Values from experiment

compound	unit cell (measured)
Ar (fcc)	a = 5.3 Å